Laboratory data

composition & method & activation energy of diffusion [kJ/mol] \\
\hline
Tl (α, hexagonal, for Tl, along c, 420 to 500 K) & experiment & 95.9 \\
Mo (for H) & experiment & 22.3 \\
Mg (P63/mmc, hcp, for Mg) & experiment & 135 \\
Cu (for Zn, 878 to 1322 K) & experiment & 190.9 \\